Laboratory data

## BaTiO3 (ceramic, tetragonal perovskite, polarized ceramic, 298 K)
Experimental results
piezoelectric coefficient d31: -78.4 pC/N

## K0.5Na0.5NbO3 (ceramic, poled ceramic, 298 K)
Experimental results
piezoelectric coefficient d31: -32 pC/N

## BaTiO3 (tetragonal, [111]-poled multidomain, 50 um domains, along [111], 298 K)
Experimental results
piezoelectric coefficient d31: -98.2 pC/N

## ZnO (zincite)
Experimental results
piezoelectric coefficient d31: -5.12 pC/N

## Pb0.7Sr0.3Nb2O6 (ceramic)
Experimental results
piezoelectric coefficient d31: -53.4 pC/N

## PbMg0.2467Nb0.4933Ti0.26O3 ((110) plate, DC poled along thickness)
Experimental results
piezoelectric coefficient d31: -1320 pC/N

## Ag3AsS3 (proustite)
Experimental results
piezoelectric coefficient d31: -13.8 pC/N

## CdSe (hexagonal, class 6mm)
Experimental results
piezoelectric coefficient d31: -3.9 pC/N

## BaTiO3 (poled, hydrothermally synthesized)
Experimental results
piezoelectric coefficient d31: -185 pC/N

## KNbO3 (orthorhombic)
Experimental results
piezoelectric coefficient d31: 9.8 pC/N

## BaTiO3 (tetragonal, single-domain, 298 K)
Experimental results
piezoelectric coefficient d31: -34.7 pC/N

## PbZn0.3067Nb0.6133Ti0.08O3 ([001] oriented)
Experimental results
piezoelectric coefficient d31: -1400 pC/N

## CdS (hexagonal, class 6mm)
Experimental results
piezoelectric coefficient d31: -5.2 pC/N

## Pb(Ni0.3333Nb0.6667)0.5Ti0.35Zr0.15O3 (film, converse effect at 1 kV/mm, 10 um film on zirconia, annealed 950 C, MnO-added, 298 K)
Experimental results
piezoelectric coefficient d31: -220 pC/N

## Pb0.988(Ti0.48Zr0.52)0.976Nb0.024O3 (ceramic, poled)
Experimental results
piezoelectric coefficient d31: -171 pC/N

## PbZr0.52Ti0.48O3 (film, (111)-oriented film on substrate)
Experimental results
piezoelectric coefficient d31: -33.9 pC/N